Experimental results

[experimental] Bi2Sr2CaCu2O8 (Bi2212, carrier overdoped, Pb-free): superconducting temperature = 71 K
[experimental] Fe0.01La0.99: superconducting temperature = 4.85 K
[experimental] Nb0.8Sn0.2 (Pm-3n, A15, heat-treated 1823 K, 4 hours): superconducting temperature = 5.5 K
[experimental] Nb3Pt (Pm-3n, A15, order parameter 1.00, 900 °C slow cooled): superconducting temperature = 10.9 K
[experimental] TaC0.848: superconducting temperature = 2.04 K
[experimental] La1.925Sr0.075CuO4 (ceramic, K2NiF4 type (T phase), nominal composition): superconducting temperature = 28 K
[experimental] Ta: superconducting temperature = 4.48 K
[experimental] FeSe (tetragonal, onset): superconducting temperature = 13 K
[experimental] V3Ga (Pm-3n, Cr3Si type): superconducting temperature = 14.1 K
[experimental] Re (natural isotopic composition): superconducting temperature = 1.699 K
[experimental] YNiBC: superconducting temperature = 0.7 K
[experimental] LaSn3 (approximate value): superconducting temperature = 6 K
[experimental] Li0.9Mo6O17 (purple bronze, monoclinic): superconducting temperature = 1.9 K
[experimental] Nb3Al (Pm-3n, A15): superconducting temperature = 18.6 K
[experimental] K2RbC60 (powder, fcc, nominal composition): superconducting temperature = 21.8 K
[experimental] Nb (resistance ratio 280, quenched from 1000 C): superconducting temperature = 9.2 K
[experimental] SmO0.74F0.26FeAs: superconducting temperature = 58 K
[experimental] Bi2Sr2CuO6 (approximate maximum value): superconducting temperature = 10 K
[experimental] YBa1.5Sr0.5Cu3O7: superconducting temperature = 85 K
[experimental] Na2CsC60: superconducting temperature = 11.6 K
[experimental] Nb3Ge: superconducting temperature = 23 K
[experimental] Sn (zero magnetic field): superconducting temperature = 3.72 K
[experimental] Nb3Ga (Pm-3n, A15, rapidly quenched and annealed): superconducting temperature = 20.3 K
[experimental] Rb3C60: superconducting temperature = 29.3 K
[experimental] LuRuB2 (LuRuB2 type): superconducting temperature = 10 K
[experimental] Ga5V2 (Mn2Hg5 type): superconducting temperature = 3.55 K
[experimental] Nd1.4Sr0.4Ce0.2CuO4: superconducting temperature = 30 K
[experimental] CRe0.06W: superconducting temperature = 5 K
[experimental] HgBa2CuO4 (Hg1201, with unspecified excess oxygen delta): superconducting temperature = 94 K
[experimental] ScRu4B4 (LuRu4B4 type, tetragonal): superconducting temperature = 7.2 K
[experimental] Mo3Se4: superconducting temperature = 6.4 K
[experimental] Th: superconducting temperature = 1.36 K